Values from experiment

- Al2SiO5 (sillimanite, 1073 K): unit cell (experimental) a = 7.5 Å, b = 7.726 Å, c = 5.798 Å
- Si44.5I9.5 (Pm-3n, type-I clathrate, synthesised at 5 GPa, 700 C): unit cell (experimental) a = 10.419 Å
- Ti2FeRu2.34Ir2.66B2 (P4/mbm, 298 K): unit cell (experimental) a = 9.224 Å, c = 2.951 Å
- PuSi2 (I41/amd, ThSi2 type, along c): unit cell (experimental) c = 13.55 Å
- Zr(SO4)2(H2O)4 (orthorhombic): unit cell (experimental) a = 11.62 Å, b = 25.92 Å, c = 5.532 Å
- BaZr0.8Y0.2O3 (cubic perovskite, oxygen-deficient O3-y, 298 K): unit cell (experimental) a = 4.201 Å
- Mg2Ni (P6222, hexagonal): unit cell (experimental) a = 5.212 Å, c = 13.247 Å
- EuB5.8C0.2 (Pm-3m, powder, CaB6 type): unit cell (experimental) a = 4.16 Å
- NaCaAlF6(H2O) (pachnolite): unit cell (experimental) a = 12.117 Å, b = 10.414 Å, c = 15.68 Å
- MgAl0.375Mn1.625O4 (spinel): unit cell (experimental) a = 8.33 Å
- (NH4)2Mo2O7: unit cell (experimental) a = 7.29 Å, b = 8.25 Å, c = 7.31 Å
- SrNdFeO4 (I4/mmm, powder, K2NiF4 type): unit cell (experimental) a = 3.834 Å
- LiZnAs (antifluorite type): unit cell (experimental) a = 5.92 Å
- NaSr7AlB18O36 (R-3c): unit cell (experimental) a = 11.356 Å, c = 36.655 Å
- Nb0.80Sn0.20 (Pm-3n, A15, 10 K): unit cell (experimental) a = 5.275 Å
- CaSO4(H2O)0.5 (powder, bassanite, deuterated, 298 K): unit cell (experimental) a = 12.029 Å
- Rb (bcc, 100 K): unit cell (experimental) a = 5.63 Å
- Cs2NbOCl5 (cubic): unit cell (experimental) a = 10.24 Å
- La2O2S (hexagonal): unit cell (experimental) c = 6.89 Å
- CdCNi3 (Pm-3m, cubic anti-perovskite): unit cell (experimental) a = 3.844 Å
- MoSi2 (tetragonal): unit cell (experimental) a = 3.2 Å, c = 7.86 Å
- UOs3B2 (P6/mmm, hexagonal CeCo3B2 type, subcell): unit cell (experimental) a = 5.523 Å, c = 2.976 Å
- H2O (P63/mmc, ice Ih, 100 K): unit cell (experimental) a = 4.497 Å, c = 7.32 Å
- HoAuSn (P63/mmc, powder, CaIn2 type): unit cell (experimental) a = 4.62 Å, c = 7.35 Å
- Ti (P6/mmm, ω, high-pressure phase, labelled ω-Ti(O)): unit cell (experimental) a = 4.625 Å, c = 2.813 Å
- TmFeAl (P63/mmc, MgZn2 type): unit cell (experimental) a = 5.32 Å, c = 8.67 Å
- NbP (β-NbP): unit cell (experimental) a = 3.34 Å, c = 11.408 Å
- CeFeB4 (YCrB4 type, 298 K): unit cell (experimental) a = 5.934 Å, b = 11.5 Å, c = 3.511 Å
- TiN (Fm-3m, NaCl type, bulk, stoichiometric): unit cell (experimental) a = 4.243 Å
- EuB6: unit cell (experimental) a = 4.186 Å
- NaCrF3 (triclinic distorted perovskite): unit cell (experimental) a = 5.52 Å, b = 5.67 Å, c = 8.19 Å
- P (white, β (P4), 158 K): unit cell (experimental) a = 11.45 Å, b = 5.503 Å, c = 11.261 Å